Laboratory data

CaOs4P12 (Im-3, filled skutterudite) | measured | unit cell a = 8.084 Å
RaBr2 | measured | unit cell a = 8.41 Å, b = 10.15 Å, c = 5.06 Å
S (orthorhombic S12 (cyclododecasulphur)) | measured | unit cell a = 4.725 Å, b = 9.104 Å, c = 14.532 Å
MgSiP2 (I-42d, chalcopyrite, 298 K) | measured | unit cell a = 5.72 Å, c = 10.12 Å
TiN0.8C0.2 (Fm-3m, rock-salt) | measured | unit cell a = 4.25 Å
Ta3MnAl2C (Fd-3m, eta (filled Ti2Ni type)) | measured | unit cell a = 11.61 Å
NaBi3O4Br2 (LiBi3O4Cl2 type) | measured | unit cell a = 3.933 Å, c = 12.58 Å
PbTe (300 K) | measured | unit cell a = 6.44 Å